When RbHSeO4 (phase III to phase II, both listed as ferroelectric) is measured, the ferroelectric Curie temperature is 97.6 °C.
Researchers measured Pb0.988(Ti0.48Zr0.52)0.976Nb0.024O3 (ceramic) and found that its ferroelectric Curie temperature is 365 °C.
Researchers measured PbTiO3 (approximate) and found that its ferroelectric Curie temperature is 490 °C.
Researchers measured BaTiO3 (ceramic, commercial ceramic) and found that its ferroelectric Curie temperature is 115 °C.
When (K0.44Na0.52Li0.04)(Nb0.84Ta0.10Sb0.06)O3 (ceramic, textured ceramic) is measured, the ferroelectric Curie temperature is 253 °C.
Researchers measured Pb0.92La0.08(Zr0.4Ti0.6)0.98O3 (ceramic, temperature of maximum permittivity) and found that its ferroelectric Curie temperature is 245 °C.
When BaTiO3 (cubic-tetragonal transition, approximate) is measured, the ferroelectric Curie temperature is 135 °C.
Researchers measured PbZr0.52Ti0.48O3 (film) and found that its ferroelectric Curie temperature is 366 °C.
Researchers measured Ca0.28Ba0.72Nb2O6 (tungsten bronze) and found that its ferroelectric Curie temperature is 254 °C.
When Bi0.4625Na0.4625Ba0.075TiO3 (ceramic, 001-textured 74%, Bi4Ti3O12 template) is measured, the ferroelectric Curie temperature is 235 °C.
When BaBi8Ti7O27 is measured, the ferroelectric Curie temperature is 490 °C.
Researchers measured K0.47Na0.53NbO3 (tetragonal to cubic transition, from permittivity) and found that its ferroelectric Curie temperature is 390 °C.
When Pb(Zr0.44Ti0.56)0.92(Ni0.3333Sb0.6667)0.08O3 (ceramic) is measured, the ferroelectric Curie temperature is 263 °C.
When PbBi2Nb2O9 (layer-structure oxide, ferroelectricity marked uncertain) is measured, the ferroelectric Curie temperature is 550 °C.
When (Gd0.8Y0.2)2(MoO4)3 is measured, the ferroelectric Curie temperature is 147 °C.
Researchers measured Ba0.975Ti0.95Nb0.05O3 (perovskite) and found that its ferroelectric Curie temperature is 0 °C.